Values from experiment

- KIO2F2 (at 530 nm, along a, 298 K): refractive index (experimental) 1.6
- Ba(ClO3)2(H2O)1 (monoclinic): refractive index (experimental) 1.6
- Mn3Al2(SiO4)3 (Ia-3d, at 589 nm, garnet (spessartine), pure synthetic): refractive index (experimental) 1.8
- TiO2 (telecom-band filter plates, along c): refractive index (experimental) 2.7
- Al2Si2O5(OH)4 (at 589 nm, kaolin, mean of principal indices): refractive index (experimental) 1.5
- Pb5(AsO4)3Cl (at 691 nm, mimetite, along c): refractive index (experimental) 2.1
- Sb2O3 (at 589 nm, senarmontite, cubic): refractive index (experimental) 2.1
- PbCO3 (at 589 nm, cerussite, least principal value): refractive index (experimental) 1.8
- CuGaSe2 (I-42d, at 10000 nm, chalcopyrite, in the basal plane): refractive index (experimental) 2.7
- SrCO3 (Pnma, at 589 nm, strontianite, greatest principal value): refractive index (experimental) 1.7
- Nb (at 632.8 nm): refractive index (experimental) 3
- MnAl2O4 (at 589 nm, galaxite, spinel): refractive index (experimental) 1.9
- C0.75H0.25 (amorphous, film, at 2000 nm, a-C:H, 89% sp3): refractive index (experimental) 1.8
- SrTiO3 (approximate, over main infrared transmission range): refractive index (experimental) 2.2
- Na2H2P2O7 (monoclinic, single listed value): refractive index (experimental) 1.5
- TiO2 (film, at 550 nm, deposited at 220 C substrate): refractive index (experimental) 2.3